composition & method & refractive index \\
\hline
ZnO (P63mc, at 800 nm, wurtzite, in the basal plane) & experiment & 1.96 \\
FeO(OH) (at 671 nm, goethite, greatest principal value) & experiment & 2.35 \\
Cu (at 578 nm, bulk) & experiment & 0.325 \\
CaSiO3(H2O) (at 589 nm, tobermorite, least principal value) & experiment & 1.57 \\
V (at 729 nm) & experiment & 2.52 \\
Ca2Mg5Si8O22(OH)2 (at 589 nm, tremolite) & experiment & 1.61 \\
PbTe (film, at 5000 nm) & experiment & 5.6 \\
CoCl2(H2O)2 & experiment & 1.62 \\
FeCl2 (at 590 nm) & experiment & 1.57 \\
NaAl2Si3AlO10(OH)2 (at 589 nm, paragonite, greatest principal value) & experiment & 1.605 \\
PbO2 (at 589 nm, plattnerite, along c) & experiment & 2.25 \\
BaAl2Si3O10(H2O)4 (at 671 nm, edingtonite, greatest principal value) & experiment & 1.5511 \\
NH4H2PO4 (at 577 nm, tetragonal, in the basal plane, 223 K) & experiment & 1.5273 \\
SrTiO3 (at 4300 nm) & experiment & 2.172 \\
Ag2SO4 (Fddd, at 589 nm, orthorhombic, middle principal value) & experiment & 1.7747 \\
HfO2 (film, at 300 nm) & experiment & 2.13 \\
NiSO4(H2O)7 (at 486 nm, middle principal value) & experiment & 1.4949 \\
BaCl2(H2O)2 (at 589 nm, middle principal value) & experiment & 1.646 \\
Si (at 436 nm) & experiment & 4.68 \\
ThSiO4 (at 589 nm, greatest principal value) & experiment & 1.922 \\
SiC (P63mc, at 616 nm, 4H, in the basal plane) & experiment & 2.6508 \\
(CaSO4)2H2O (C2, at 589 nm, bassanite, in the basal plane) & experiment & 1.55 \\
CaF2 (transparency range) & experiment & 1.43 \\
MgCO3(H2O)5 (at 589 nm, lansfordite, middle principal value) & experiment & 1.469 \\